Experiment gives Sr (Im-3m, BCC, above 557 C) a unit cell of a = 4.84 Å.

Experiments find that Ba2(VO)(PO4)2(H2O) has a unit cell of a = 12.42 Å, b = 5.219 Å, c = 6.941 Å.

Experiments find that IrBiSe (pyrite-type derivative, ordered, 298 K) has a unit cell of a = 6.29 Å.

Experiment gives FeSe2 (marcasite type) a unit cell of a = 5.778 Å, b = 4.799 Å, c = 3.583 Å.

Experiment gives Ce (Fm-3m, α, fcc, low-temperature form, below -150 C) a unit cell of a = 4.85 Å.

Experiment gives FeOOH (feroxyhyte (δ'), disordered CdI2 type) a unit cell of a = 2.95 Å, c = 4.53 Å.

Experiments find that CaZnF4 (I41/a, scheelite) has a unit cell of a = 5.279 Å, c = 11.021 Å.

Experiments find that Na6Pb4(SO4)6Cl2 (P63, apatite) has a unit cell of a = 9.81 Å, c = 7.14 Å.

Experiment gives Gd3Fe28Cr1 (Nd3(Fe,Ti)29 type) a unit cell of a = 10.604 Å, b = 8.515 Å, c = 9.686 Å.

Experiments find that Tc2P3 (Tc2As3 type) has a unit cell of a = 6.266 Å, b = 6.325 Å, c = 7.683 Å.

Experiments find that EuBa2Cu3O7 (nominal O7) has a unit cell of c = 11.693 Å.

Experiment gives Ni2.16Mn0.84Ga (powder, cubic, 298 K) a unit cell of a = 5.825 Å.

Experiment gives BiOBr (P4/nmm, PbFCl type) a unit cell of a = 3.92 Å, c = 8.09 Å.

Experiment gives GaAs (F-43m, zincblende, table headed low temperature) a unit cell of a = 5.653 Å.

Experiment gives InGaMnO4 (R-3m, (1,1)-type) a unit cell of a = 3.311 Å.

Experiment gives Mn (Fm-3m, γ, fcc, high-temperature phase) a unit cell of a = 3.86 Å.